{"formula": "MnSO4(H2O) (I, 298 K)", "source": "experimental", "formation enthalpy [kcal/mol]": -328.5}
{"formula": "YbSn3 (Pm-3m, AuCu3 type)", "source": "experimental", "formation enthalpy [kcal/mol]": -42.1}